Task: give the experimental result for PtS (tetragonal).
Answer: unit cell a = 3.47 Å, c = 6.11 Å

Q: What unit cell has been measured for KCa4Si8O20F(H2O)8 (S5_2 type)?
A: a = 9.02 Å, c = 15.87 Å.

Q: What unit cell has been measured for USb (Fm-3m, NaCl type)?
A: a = 6.191 Å.

Q: What unit cell has been measured for Sr(NO3)2 (P213, cubic)?
A: a = 7.781 Å.

Q: What unit cell has been measured for Mn82Si15Al3 (octagonal quasicrystal, period along the eightfold axis)?
A: c = 6.2 Å.

Task: give the experimental result for La2GeS5 (monoclinic, La2GeS5 type, monoclinic angle is gamma (unique axis c)).
Answer: unit cell a = 7.887 Å

Task: give the experimental result for Fe4N (Pm-3m).
Answer: unit cell a = 3.797 Å

Task: give the experimental result for PbAlF5 (P4, BaFeF5 type).
Answer: unit cell a = 14.25 Å, c = 14.46 Å

Q: What unit cell has been measured for MgTl (Pm-3m, CsCl type (B2))?
A: a = 3.635 Å.

Q: What unit cell has been measured for NaCa2Mg5(AlSi7O22)F2 (fluor-edenite, tremolite type)?
A: a = 9.847 Å, b = 18 Å, c = 5.282 Å.

Task: give the experimental result for SrAl12O19.
Answer: unit cell a = 5.57 Å, c = 21.99 Å

Q: What unit cell has been measured for Cu3AsS4 (I-42m, luzonite, synthetic)?
A: a = 5.29 Å, c = 10.465 Å.

Q: What unit cell has been measured for Na8(Al6Si6O24)(HS)2 (sapozhnikovite)?
A: a = 8.915 Å.

Q: What unit cell has been measured for CeY3S6 (monoclinic, unique axis c (gamma angle given))?
A: a = 11.02 Å, b = 11.31 Å, c = 4 Å.

Task: give the experimental result for Mn2Ge0.05Sb0.95 (P4/nmm, Cu2Sb type, ferrimagnetic state at exchange inversion temperature, 185 K).
Answer: unit cell c = 6.53 Å

Task: give the experimental result for Ag0.167TiS2 (P-3m1, powder, stage I, 1123 K).
Answer: unit cell a = 3.468 Å, c = 6.225 Å